Measured properties

Q: What thermal conductivity has been measured for TiN0.79 (ceramic, 88-90% dense, 1800 K)?
A: 26 W/(m K).